Reported measurements

Q: What reflectance has been measured for GaSb (at 413.3 nm, 300 K)?
A: 44 %.

Q: What reflectance has been measured for Pb5Sb4S11 (P21/c, at 400 nm, boulangerite, R2, polarised)?
A: 43 %.